Experiments find that Sc (along a, 800 K) has a linear thermal expansion coefficient of 10 10⁻⁶/K.